SnCl2 (bridging Cl, for Sn-Cl) was studied experimentally, and its bond length equals 2.8 Å.

As measured, CuF2 (P21/c, monoclinic, shortest of three distances, for Cu-F) is found to have a bond length of 1.9 Å.

Mo5Si3 (I4/mcm, W5Si3 type, Mo 4b chain spacing, half of lattice parameter c, for Mo-Mo, along c) was studied experimentally, and its bond length equals 2.5 Å.

As measured, SnP3 (R-3m, SnP3 type, for P-P) is found to have a bond length of 2.2 Å.

NdSBr (P21/c, monoclinic, mean of 3 Nd-Br distances, for Nd-Br) was studied experimentally, and its bond length equals 3.1 Å.

As measured, Rb6Mo24Se26 (R-3, within Mo(1) triangle, for Mo-Mo) is found to have a bond length of 2.6 Å.

As measured, SnAs (Fm-3m, NaCl type, for Sn-As) is found to have a bond length of 2.8 Å.

As measured, Cs3CoBr5 (for Co-Br) is found to have a bond length of 2.4 Å.